Laboratory data

Experiment gives Cd (along c, 400 K) a linear thermal expansion coefficient of 50.5 10⁻⁶/K.

Experiments find that AlFe (900 K) has a linear thermal expansion coefficient of 21.4 10⁻⁶/K.

Experiment gives BaZr0.7Y0.3O3 (perovskite, oxygen-deficient (O3-delta), dry Ar, 303 to 1273 K) a linear thermal expansion coefficient of 10 10⁻⁶/K.

Experiment gives BeO (ceramic, ceramic of density 2.85 g/cm3, 298 to 673 K) a linear thermal expansion coefficient of 7.2 10⁻⁶/K.

Experiments find that La0.85Sr0.15Cr0.935V0.05Co0.015O3 (ceramic) has a linear thermal expansion coefficient of 10.5 10⁻⁶/K.

Experiment gives Zr3Si2 (approximate, read from graph, 473 to 1273 K) a linear thermal expansion coefficient of 9 10⁻⁶/K.

Experiments find that LaH2 (300 to 923 K) has a linear thermal expansion coefficient of 10.6 10⁻⁶/K.

Experiment gives Au a linear thermal expansion coefficient of 14.13 10⁻⁶/K.